Measured properties

Q: What melting point has been measured for Al6Si2O13 (mullite)?
A: 2194 K.

Task: give the experimental result for Bi2Se3 (rhombohedral).
Answer: melting point 979 K

Task: give the experimental result for Cd (hcp).
Answer: melting point 594.1 K

Task: give the experimental result for MoBe12.
Answer: melting point 1922 K

Q: What melting point has been measured for BiSbTe3 (p-type, PbI2-doped)?
A: 875 K.

Q: What melting point has been measured for Ta0.8Zr0.2C (solid solution 4TaC + 1ZrC)?
A: 4205 K.

Task: give the experimental result for As2S3.
Answer: melting point 592 K

Task: give the experimental result for U0.45Pu0.55C (solidus).
Answer: melting point 2193 K

Q: What melting point has been measured for BiFeO3 (incongruent, with decomposition)?
A: 1193 K.

Q: What melting point has been measured for KCNS?
A: 450 K.

Task: give the experimental result for CdSnAs2.
Answer: melting point 880 K

Task: give the experimental result for Na3Hg2 (incongruent).
Answer: melting point 394.2 K

Q: What melting point has been measured for MgSe (Fm-3m, rock salt)?
A: 1560 K.

Q: What melting point has been measured for Cs4P4O8S4 (approximate, transforms to CsPO3 above)?
A: 650 K.

Task: give the experimental result for PH3.
Answer: melting point 141 K

Task: give the experimental result for Te.
Answer: melting point 722.9 K

Q: What melting point has been measured for Sr8Ga16Si30 (Pm-3n, type-I clathrate)?
A: 1311 K.

Task: give the experimental result for H2 (solid, tritium, T2).
Answer: melting point 20.65 K

Q: What melting point has been measured for B4C (approximate)?
A: 2700 K.

Task: give the experimental result for Y2O3.
Answer: melting point 2690 K

Q: What melting point has been measured for As2S3?
A: 588 K.

Q: What melting point has been measured for LaCrO3?
A: 2790 K.

Q: What melting point has been measured for N2O (cubic)?
A: 182.3 K.

Task: give the experimental result for H3OClO4 (Pnma, orthorhombic).
Answer: melting point 322.7 K